As measured, AgCl (chlorargyrite) is found to have a density of 5.55 g/cm³.
As measured, PbBi2Te4 (trigonal) is found to have a density of 7.93 g/cm³.
CaSi was studied experimentally, and its density equals 2.39 g/cm³.
As measured, SiC (ceramic, commercial armor ceramic) is found to have a density of 3.22 g/cm³.
Eu8Ga16Ge30 (X-ray density from lattice parameters) was studied experimentally, and its density equals 6.1 g/cm³.
GeS (amorphous, freshly precipitated powder) was studied experimentally, and its density equals 3.31 g/cm³.
As measured, CaF2 (fluorite, from specific gravity) is found to have a density of 3.18 g/cm³.
U (α, 293 K) was studied experimentally, and its density equals 19.16 g/cm³.
As measured, KNa22(SO4)9(CO3)2Cl (P63/m, hanksite, measured specific gravity) is found to have a density of 2.562 g/cm³.
ThSn3 (Pm-3m, powder, L12, 298 K) was studied experimentally, and its density equals 9.3 g/cm³.
Bi2MoO6 (γ, observed density) was studied experimentally, and its density equals 8.26 g/cm³.
LiAlSi2O6 (α-spodumene, specific gravity, natural mineral) was studied experimentally, and its density equals 3.2 g/cm³.